Experimental results

By experiment, one obtains for AsI3 (hexagonal) a melting point of 141.8 °C.

Measurements on Zn3BPO7 (approximate) yield a melting point of 930 °C.

Measurements on Pr2Fe17 (incongruent) yield a melting point of 1100 °C.

By experiment, one obtains for MoO3 (sublimates above 650 C) a melting point of 795 °C.